| compound | heat of fusion [kJ/mol], measured |
|---|---|
| NaOH | 6.6 |
| Cu (Fm-3m, fcc) | 13.05 |